CdGeP₂ possesses a band gap of 1.8 eV. RbPbPSe₄'s band gap is approximately 2.07 eV. What is the band gap of CaPd₂P₂? It has none, as it is a metal. The valence and conduction bands of RuP₄ are separated by 0.38 eV.